Experimental results

C (diamond, type II, insulating, 200 K) by measurement -> thermal conductivity 4000 W/(m K)
MgAl2O4 (Fd-3m, spinel) by measurement -> thermal conductivity 12 W/(m K)
Pt0.779Rh0.221 (293 K) by measurement -> thermal conductivity 35 W/(m K)
Fe (Armco iron, 99.92% pure, 673.15 K) by measurement -> thermal conductivity 49 W/(m K)
Pd (Fm-3m, fcc, 273 K) by measurement -> thermal conductivity 67 W/(m K)
SiC (ceramic, sintered, coarse-grained, 0.5-0.6% porosity, 293 K) by measurement -> thermal conductivity 110 W/(m K)
Ag3.9Mo9Se11 (Cmcm, total, 300 K) by measurement -> thermal conductivity 0.8 W/(m K)
LiSrGaF6 (Cr-doped, along c, 298 K) by measurement -> thermal conductivity 3.6 W/(m K)
Ti (commercially pure grade TA2, 298 K) by measurement -> thermal conductivity 16 W/(m K)
Os (77 K) by measurement -> thermal conductivity 135 W/(m K)
Cu26.3Nb2Sn5.7S32 (polycrystal, colusite, ordered, lattice part, sintered at 873 K, approximate, 670 K) by measurement -> thermal conductivity 0.76 W/(m K)
Cu0.706Zn0.294 (cartridge brass, 70/30 by weight, 100 K) by measurement -> thermal conductivity 75 W/(m K)